{"formula": "CaFe3Si2O8(OH) (ilvaite, Fe(II) on B site, for Fe, 610 K)", "source": "measured", "quadrupole splitting [mm/s]": 1.95}
{"formula": "SrFe10O19 (P63/mmc, powder, magnetoplumbite, 4f1 site, nominal Fe-deficient composition, for Fe, 298 K)", "source": "measured", "quadrupole splitting [mm/s]": 0.15}
{"formula": "SnIF (for Sn, 80 K)", "source": "measured", "quadrupole splitting [mm/s]": 0.76}
{"formula": "Sm2BaZnO5 (powder, dilute Fe dopant, signal of 34% area, for Fe)", "source": "measured", "quadrupole splitting [mm/s]": 0.71}
{"formula": "SrFe3Cr9O19 (2b site, paramagnetic, for Fe, 295 K)", "source": "measured", "quadrupole splitting [mm/s]": 2.18}
{"formula": "Nd2Fe11.96Si2.04B (4c site, for Fe, 85 K)", "source": "measured", "quadrupole splitting [mm/s]": 0.897}
{"formula": "Co (hexagonal, 57Fe probe at Co site, magnetically split spectrum, for Fe)", "source": "measured", "quadrupole splitting [mm/s]": 0.064}
{"formula": "Nd3Fe24.5Cr4.5 (Fe site group 1 of 5, for Fe, 4.2 K)", "source": "measured", "quadrupole splitting [mm/s]": 0.08}